Reported measurements

When SiC (P63mc, α, hexagonal, polytype uncertain) is measured, the hole mass is 1.2 m_e.

Researchers measured Ge (density-of-states, light and heavy holes combined) and found that its hole mass is 0.37 m_e.

Researchers measured PbTe (rock salt) and found that its hole mass is 0.05 m_e.

When CuInTe2 (from free carrier effects, along c) is measured, the hole mass is 0.66 m_e.

Researchers measured C16.6ICl1.1 (stage 2 graphite intercalation compound, cyclotron mass at Fermi level, in the basal plane) and found that its hole mass is 0.13 m_e.

Researchers measured Ga0.47In0.53As (F-43m, zincblende, 298 K) and found that its hole mass is 0.4 m_e.

When As2Te3 (P21/c, monoclinic, density-of-states) is measured, the hole mass is 0.5 m_e.

When GaP (zincblende, along [100], light holes, 300 K) is measured, the hole mass is 0.17 m_e.

When SnSe (orthorhombic) is measured, the hole mass is 0.15 m_e.

Researchers measured Ge (light holes) and found that its hole mass is 0.05 m_e.

Researchers measured Si (density-of-states, 300 K) and found that its hole mass is 1.1 m_e.

When CdTe (F-43m, zincblende, light holes) is measured, the hole mass is 0.12 m_e.

When TlS (density-of-states) is measured, the hole mass is 0.11 m_e.

When CuBr (heavy holes) is measured, the hole mass is 1.4 m_e.

When Si (split-off, density-of-states) is measured, the hole mass is 0.29 m_e.

When Ge (heavy holes) is measured, the hole mass is 0.35 m_e.

When ZnTe (zincblende) is measured, the hole mass is 0.65 m_e.

When GaAs (heavy holes) is measured, the hole mass is 0.46 m_e.

When InSb (F-43m, zinc blende, approximate, light holes) is measured, the hole mass is 0.016 m_e.

Researchers measured PbSe (band edge, L valley, T <= 8 K, transverse) and found that its hole mass is 0.034 m_e.

Researchers measured InSb (heavy holes) and found that its hole mass is 0.42 m_e.

When Si (approximate, warped band, heavy holes) is measured, the hole mass is 0.52 m_e.

When Bi2Te3 (R-3m, pocket principal axis m2) is measured, the hole mass is 0.44 m_e.

When Si (average density-of-states mass) is measured, the hole mass is 0.56 m_e.

Researchers measured InSb (along [111], heavy holes, 20 K) and found that its hole mass is 0.44 m_e.

Researchers measured Si (conductivity) and found that its hole mass is 0.39 m_e.

When Ge (average over warped band, heavy holes) is measured, the hole mass is 0.3 m_e.

Researchers measured Si (Fd-3m, diamond, light holes, 4 K) and found that its hole mass is 0.16 m_e.

Researchers measured HgTe (p-type, band edge, heavy holes) and found that its hole mass is 0.53 m_e.

Researchers measured Ru2Si3 (Pbcn, orthorhombic, derived from temperature dependence of transport) and found that its hole mass is 7.5 m_e.

Researchers measured GaAs (F-43m, zincblende, density-of-states) and found that its hole mass is 0.53 m_e.

When Bi2Te3 (300 K) is measured, the hole mass is 0.21 m_e.